Cs4CuSb2Cl12 is known to have a bandgap of about 1.0 eV. Te3Cl2 has a 1.52 eV bandgap.